Some typical values of the band gap are 2.14 eV for Pb3O4 and 3.7 eV for Cs2Nb4O11.